Measured properties

Experiment gives Y2Fe14B (16k2 site, for Fe) an ordered moment of 2.2 μB.
Experiments find that Pr2Fe17N2.9 (same value for all Fe sites, for Fe, 295 K) has an ordered moment of 2.5 μB.
Experiments find that NiO (antiferromagnetic, for Ni) has an ordered moment of 1.8 μB.
Experiment gives NiMn (ordered, alternate (001) Ni and Mn layers, for Mn) an ordered moment of 4 μB.
Experiment gives CrF3 (rhombohedral VF3 type, for Cr) an ordered moment of 3 μB.
Experiment gives HoGa (Cmcm, powder, orthorhombic Cmcm, canted 30 deg from c-axis, for Ho, 3 K) an ordered moment of 8.8 μB.
Experiment gives Rb3Mn2Cl7 (I4/mmm, Sr3Ti2O7 type, precipitated from solution, for Mn, along c) an ordered moment of 4.3 μB.
Experiments find that Mn3Rh (Pm-3m, cubic, for Mn, 4.2 K) has an ordered moment of 3.5 μB.
Experiment gives ZnV2O4 (spinel, approximate, below Néel temperature, for V) an ordered moment of 0.6 μB.
Experiment gives DyCoO3 (Pnma, for Dy, 1.5 K) an ordered moment of 8.8 μB.
Experiments find that NdRh2Ge2 (for Nd) has an ordered moment of 3 μB.
Experiment gives RbCoBr3 (P63/mmc, for Co, 4.4 K) an ordered moment of 3.4 μB.
Experiment gives NdNi2B2C (staggered ordered moment, for Nd, in the basal plane) an ordered moment of 2.1 μB.
Experiment gives TmNi2B2C (incommensurate modulated structure, for Tm, 0.05 K) an ordered moment of 4.8 μB.
Experiment gives NdRh4B4 (maximum ordered moment, for Nd, along [001]) an ordered moment of 3.4 μB.
Experiment gives CrSb (P63/mmc, NiAs type, for Cr) an ordered moment of 2.8 μB.